Reported measurements

Task: give the experimental result for Pr (polycrystal, β, for La, 1080 to 1190 K).
Answer: diffusion prefactor D0 0.018 cm²/s